formula	unit cell (experimental)
UW4C4 (P4/m)	a = 8.328 Å, c = 3.135 Å
HgBa2Ca2Cu3O8 (P4/mmm, Hg-1223, tetragonal)	a = 3.855 Å, c = 15.842 Å
Er5(BO3)2F9 (powder, Yb5(BO3)2F9 type)	a = 20.33 Å, b = 6.106 Å, c = 8.255 Å
K5Mn(CN)6 (powder, tetragonal)	a = 16.35 Å, c = 13.11 Å
NaY9(SiO4)6O2 (P63/m, apatite)	a = 9.33 Å
IrBiTe (pyrite type, 298 K)	a = 6.5 Å
Pb2V2O7 (chervetite, P21/a setting)	a = 13.47 Å
Nd2(WO4)3 (monoclinic)	a = 11.51 Å, b = 11.59 Å, c = 7.75 Å
SiF4	a = 5.421 Å
AlN (hP4)	a = 3.11 Å
BaCuSi2O6 (I41/acd, powder, colinowensite)	a = 9.975 Å, c = 22.289 Å
P3Sn4 (R-3m, Bi3Se4 type)	a = 3.969 Å